Values from experiment

- InP (density-of-states, 300 K): electron mass (experimental) 0.08 m_e